Laboratory data

## Al6Si2O13 (mullite)
Measured results
melting point: 2080 K